Values from experiment

| formula | density [g/cm³], measured |
|---|---|
| K2HgI4 (298 K) | 4.29 |
| Cs2CdGe3Se8 (orthorhombic, calculated from X-ray cell) | 4.683 |
| InCl3 (298 K) | 3.46 |
| LiAlSi2O6 (C2/c, spodumene, calculated from unit cell) | 3.184 |
| CeO2 | 7.28 |
| Cu (fcc, 298 K) | 9 |
| HgAl2S4 (tetragonal, chalcopyrite type) | 4.11 |
| P (black, orthorhombic) | 2.7 |